Experimental results

Experiments find that TaC (ceramic, 100 g load, 298 K) has a Knoop hardness of 1800 kgf/mm².
Experiment gives U3Si2 (P4/mbm, tetragonal, 100 g load) a Knoop hardness of 796 kgf/mm².
Experiments find that MgAl7O11.5 (spinel, 1000 g load, random direction) has a Knoop hardness of 1140 kgf/mm².
Experiments find that Al2SiO4F2 (topaz) has a Knoop hardness of 1330 kgf/mm².
Experiment gives Cr3C2 a Knoop hardness of 1740 kgf/mm².
Experiment gives LiF (Fm-3m, (100) face, NaCl structure, along [100]) a Knoop hardness of 96 kgf/mm².
Experiments find that TlBr0.457I0.543 (KRS-5) has a Knoop hardness of 40 kgf/mm².
Experiments find that MgO (Fm-3m, rocksalt) has a Knoop hardness of 692 kgf/mm².
Experiment gives ZrC a Knoop hardness of 2100 kgf/mm².
Experiment gives Ge (973 K) a Knoop hardness of 83 kgf/mm².
Experiments find that Al2O3 (R-3c, sapphire) has a Knoop hardness of 1400 kgf/mm².
Experiments find that SiC (100 g load, black SiC) has a Knoop hardness of 2960 kgf/mm².
Experiments find that GaAs (300 K) has a Knoop hardness of 750 kgf/mm².
Experiment gives C (Fd-3m, diamond, 100 g load) a Knoop hardness of 8820 kgf/mm².
Experiment gives SiC (approximate value) a Knoop hardness of 3000 kgf/mm².
Experiments find that Al2O3 (artificial alumina, 99.98% pure) has a Knoop hardness of 2000 kgf/mm².
Experiment gives La2O2S (P-3m1, hexagonal) a Knoop hardness of 780 kgf/mm².
Experiments find that B (crystalline boron, approximate value) has a Knoop hardness of 3300 kgf/mm².
Experiment gives BeO (ceramic, 99.5% beryllia, 100 g load) a Knoop hardness of 1200 kgf/mm².
Experiments find that Y3Al5O12 (Ia-3d, garnet, Nd-doped) has a Knoop hardness of 1215 kgf/mm².
Experiments find that SrF2 (along [100]) has a Knoop hardness of 154 kgf/mm².
Experiment gives MnS (Fm-3m, (111) face, rocksalt, along [1-10]) a Knoop hardness of 140 kgf/mm².
Experiment gives SiC (approximate, 99.5% pure green SiC) a Knoop hardness of 2600 kgf/mm².
Experiments find that ZnS (β) has a Knoop hardness of 178 kgf/mm².
Experiment gives SiO2 (quartz, 0.1 kgf load) a Knoop hardness of 1000 kgf/mm².
Experiment gives SiC (polycrystal, CVD material, 950 g load, 1070 K) a Knoop hardness of 790 kgf/mm².
Experiments find that C (diamond) has a Knoop hardness of 7575 kgf/mm².
Experiment gives ZrB2 (P6/mmm, ceramic, HK0.1, >95% dense, 673 K) a Knoop hardness of 1000 kgf/mm².
Experiment gives CaF2 (polycrystal) a Knoop hardness of 200 kgf/mm².
Experiment gives Al2O3 (R-3c, sapphire) a Knoop hardness of 1370 kgf/mm².
Experiments find that NaNO3 (perpendicular to cleavage planes, 200 g load) has a Knoop hardness of 19.2 kgf/mm².
Experiment gives WC (approximate) a Knoop hardness of 2200 kgf/mm².